formula & method & elastic constant C33 [GPa] \\
\hline
Mg2SiO4 (α) & experiment & 230 \\
Sn (tetragonal, 298 K) & experiment & 90.6 \\
Al2O3 (α) & experiment & 502 \\
BeAl2O4 (chrysoberyl, Cr-doped) & experiment & 511 \\